Values from experiment

| formula | quadrupole splitting [mm/s], measured |
|---|---|
| LuFe2 (Fd-3m, C15, magnetically ordered state, sign negative in parentheses, for Fe, 295 K) | 0.33 |
| (FXeO)2S(O)FAsF6 (for Xe) | 40.5 |
| CaFeAlSiO6 (pyroxene, tetrahedral Fe3+, for Fe, 298 K) | 1.58 |
| ZnS (P63mc, wurtzite, Fe2+ impurity in ZnS, for Fe, 80 K) | 2.05 |
| FeCl2(H2O) (for Fe, 100 K) | 2.59 |
| FeCO3 (just above magnetic transition temperature, for Fe) | 2.1 |
| KAl3Si3O10(OH)2 (muscovite, Fe2+ impurity, first doublet, typical value, for Fe, 298 K) | 3 |
| FeOOH (β, second of two doublets, for Fe, 300 K) | 0.88 |
| Fe1.50Cr0.50O3 (α (haematite), doublet, for Fe, 300 K) | 0.38 |
| CuFe0.965Ga0.035O2 (magnetically ordered state, same for all three sextets, for Fe, 4.2 K) | 0.53 |
| Fe2N (zeta, for Fe) | 0.25 |
| EuFe4P12 (Im-3, filled skutterudite, for Fe, 300 K) | 0.5 |